Measured properties

In the laboratory, RbVF4 (tetragonal) shows a unit cell of a = 7.596 Å, c = 6.315 Å.
According to lab measurements, CaSiO3 (wollastonite-3A) has a unit cell of a = 23.2 Å, b = 7.3 Å, c = 7.06 Å.
In the laboratory, CdSiP2 (I-42d, chalcopyrite) shows a unit cell of a = 5.68 Å, c = 10.431 Å.
In the laboratory, Fe3B (Fe3C type) shows a unit cell of a = 5.405 Å, b = 6.668 Å, c = 4.45 Å.
According to lab measurements, PdBiTe (P213, michenerite) has a unit cell of a = 6.646 Å.
According to lab measurements, KNaCuSi4O10 (litidionite) has a unit cell of a = 9.8 Å, b = 8.01 Å, c = 6.97 Å.
In the laboratory, FeAsS (arsenopyrite) shows a unit cell of a = 5.74 Å, b = 5.67 Å, c = 5.78 Å.
According to lab measurements, SnSe (orthorhombic) has a unit cell of a = 4.44 Å, b = 4.15 Å, c = 11.5 Å.